Values from experiment

According to lab measurements, LaFeAsO0.95F0.05 (resistive midpoint, nominal composition) has a superconducting temperature of 16.8 K.

According to lab measurements, AuGa (Pnma, B31) has a superconducting temperature of 1.2 K.

In the laboratory, Tl2Ba2CuO6 (approximate value) shows a superconducting temperature of 90 K.

According to lab measurements, Hg0.7Cr0.3Sr2CuO4.6 (polycrystal, 1201, onset, nominal starting composition, high-pressure synthesised) has a superconducting temperature of 60 K.

According to lab measurements, In has a superconducting temperature of 3.38 K.

In the laboratory, LuB2C2 shows a superconducting temperature of 2.4 K.

According to lab measurements, Nb3Pb (Pm-3n, A15) has a superconducting temperature of 5.6 K.

In the laboratory, Ta10Mo25Cr10Re35Ru20 (P42/mnm, σ) shows a superconducting temperature of 4.41 K.

According to lab measurements, Re (hcp) has a superconducting temperature of 1.698 K.

According to lab measurements, Tl2Ba2CuO6 (ceramic, 2021, face-centred pseudo-tetragonal, Cu-rich starting composition) has a superconducting temperature of 20 K.

According to lab measurements, LaRhSn (P-62m, ZrNiAl type, along c) has a superconducting temperature of 1.83 K.

According to lab measurements, La1.9Ca0.1CuO4 (Cmce, orthorhombic Cmca) has a superconducting temperature of 24 K.